For MoC, the forbidden gap is zero.

The valence and conduction bands of Na2MoO4 are separated by about 4.57 eV.